Measured properties

[measured] SiC (R3m, 15R, acceptor, one of inequivalent lattice sites, for Al): defect level above the valence band = 0.206 eV
[measured] Si (acceptor, optical ionization energy, for In): defect level above the valence band = 0.155 eV
[measured] Ge (second acceptor level, Cu2-, substitutional, for Cu): defect level above the valence band = 0.33 eV
[measured] Si (Fd-3m, diamond, donor, for Pt): defect level above the valence band = 0.32 eV